The band gap of Ag6HgSiSe6 is 1.0 eV. Consider thallium arsenic selenide, which has a band gap of around 1.3 eV.